formula	diffusion prefactor D0 (measured) [cm²/s]
Zr (Im-3m, polycrystal, β, for V, 1473 to 1673 K)	0.32
Hf (β, for Hf, 2012 to 2351 K)	0.0011
Ce (for Ce, 992 to 1044 K)	0.0085
Cu0.99Sn0.01 (chemical interdiffusion, for Sn, 973 to 1078 K)	0.59
Th (α, fcc, for Th, 998 to 1140 K)	395
Si (substitutional carbon, for C)	1.9
W (chemical diffusion, 0-300 torr N2, for N, 1673 to 2473 K)	0.0024
Fe2O3 (for Fe, 1223 to 1323 K)	1300000
InP (F-43m, zincblende, for P, 1176 to 1283 K)	7e+10
Si (intrinsic, neutral-vacancy term, for B)	0.037
Fe (γ, for Ti, 1348 to 1498 K)	0.15
Si (for C, 1273 to 1673 K)	2
Ti0.926Co0.074 (polycrystal, for Ti, 1076 to 1484 K)	0.025
Cu (infinite dilution, for As)	0.12
AgI (powder, α, pressed powder, for I, 418 to 813 K)	0.00044
Fe (α, low hydrogen concentration, for H)	0.00078